Values from experiment

[lab-measured] CdSe (P63mc, wurtzite): electron mass = 0.11 m_e
[lab-measured] HgTe (film, 3e+15 carriers per cm³, bulk (3D) electrons, (112) MBE film 2 um thick): electron mass = 0.025 m_e
[lab-measured] CdSnAs2 (I-42d, chalcopyrite, 300 K): electron mass = 0.015 m_e
[lab-measured] CdS (Ga-doped, n-type, 1e17 to 2e19 electrons/cm3): electron mass = 0.22 m_e
[lab-measured] InSb (density-of-states, at surface in degenerate accumulation region, Kane-model analysis): electron mass = 0.013 m_e
[lab-measured] PbTe (low temperature, longitudinal): electron mass = 0.24 m_e
[lab-measured] PbTe0.847Se0.15I0.003 (Fm-3m, 1.5e+19 carriers per cm³, rock-salt, density-of-states, n-type, iodine-doped, 298 K): electron mass = 0.36 m_e
[lab-measured] PbSe (transverse, 298 K): electron mass = 0.05 m_e
[lab-measured] KCl (polaron mass, approximate): electron mass = 0.9 m_e
[lab-measured] GaAs (F-43m, zincblende, Gamma minimum, 300 K): electron mass = 0.063 m_e
[lab-measured] GaAs (lower valley): electron mass = 0.068 m_e
[lab-measured] PbTe (Fm-3m, NaCl structure, L-point valley, band-edge mass, transverse): electron mass = 0.021 m_e
[lab-measured] Pb0.99Ge0.01Te (film, rhombohedral, cyclotron mass, T valley, B parallel c, spin up-up transition, n-type, transverse, 2 K): electron mass = 0.027 m_e
[lab-measured] HgS (F-43m, sphalerite): electron mass = 0.045 m_e
[lab-measured] PbTe (transverse, 0 K): electron mass = 0.024 m_e
[lab-measured] Co0.95Ni0.05SbS (density-of-states, single parabolic band analysis, n-type): electron mass = 5.72 m_e
[lab-measured] Hg0.9Cd0.1Te (6.2e+16 carriers per cm³, at Fermi level, degenerate n-type, 300 K): electron mass = 0.01 m_e
[lab-measured] ZnS (P63mc, wurtzite, average mass at zone centre): electron mass = 0.28 m_e
[lab-measured] Si (single averaged value): electron mass = 0.26 m_e
[lab-measured] Ge (density-of-states, all four valleys): electron mass = 0.561 m_e
[lab-measured] HgTe (1.4e+18 carriers per cm³, n-type, at the Fermi level, 296 K): electron mass = 0.046 m_e
[lab-measured] InSb (n-type, band-edge mass, average of four samples, corrected for nonparabolicity, 4.2 K): electron mass = 0.0137 m_e
[lab-measured] GaSb (298 K): electron mass = 0.04 m_e
[lab-measured] SiC (wurtzite, six-layer hexagonal cell): electron mass = 0.6 m_e
[lab-measured] Si (density-of-states, all valleys): electron mass = 1.1 m_e
[lab-measured] GaP (n-type, cyclotron mass, B along [100]): electron mass = 0.25 m_e
[lab-measured] Si (low temperature): electron mass = 1.026 m_e
[lab-measured] InAs (zincblende, 300 K): electron mass = 0.023 m_e
[lab-measured] Ge (longitudinal, 300 K): electron mass = 1.64 m_e
[lab-measured] InSb (band edge): electron mass = 0.0136 m_e
[lab-measured] SiC (F-43m, 3C, density-of-states, all three valleys): electron mass = 0.72 m_e
[lab-measured] Hg0.85Cd0.15Te (7e+15 carriers per cm³, band-edge cyclotron mass, n-type, 4.2 K): electron mass = 0.004 m_e